Laboratory data

| formula | unit cell, experimental |
|---|---|
| Sr0.97La0.02TiO3 (Pm-3m, powder, perovskite, pseudocubic cell, octahedral tilting ignored) | a = 3.901 Å |
| Cr11Ge8 (orthorhombic) | a = 13.15 Å, b = 15.75 Å, c = 4.94 Å |